Reported measurements

| compound | refractive index, lab-measured |
|---|---|
| Bi12GeO20 (at 660 nm) | 2.5 |
| BaAl2Si3O10(H2O)4 (at 589 nm, edingtonite, greatest principal value) | 1.6 |
| MnHAsO4(H2O) (P21/c, at 589 nm, krautite, least principal value) | 1.6 |
| Ca6Al2(SO4)3(OH)12(H2O)26 (at 589 nm, ettringite, synthetic, in the basal plane) | 1.5 |